Experimental results

As measured, Mo3Ir (Pm-3n, Cr3Si type) is found to have a unit cell of a = 4.972 Å.

K6C70 (bcc) was studied experimentally, and its unit cell equals a = 12.02 Å.